Reported measurements

Zn0.95Mn0.05O (film, PLD film on ZnO) was studied experimentally, and its Curie temperature equals 250 K.
La0.7Sr0.3MnO3 (R-3c, ceramic, rhombohedral perovskite, at 50 mT) was studied experimentally, and its Curie temperature equals 370 K.